Pb4Cu4Cl8(OH)8(H2O) (cumengite, tetragonal) | measured | density 4.7 g/cm³
SiC (ceramic, hot-pressed, 0% open porosity) | measured | density 3.2 g/cm³
Fe3Al2(SiO4)3 (Ia-3d, almandine) | measured | density 4.3 g/cm³
Cu (approximate specific gravity of mineral) | measured | density 8.9 g/cm³
BaF2 (cubic, 195 K) | measured | density 4.9 g/cm³
PbMnO2(OH) (quenselite) | measured | density 6.8 g/cm³
NaAlSi2O6 (C2/c, jadeite) | measured | density 3.2 g/cm³
CsZnDySe3 (orthorhombic, X-ray density from lattice parameters, 153 K) | measured | density 5.6 g/cm³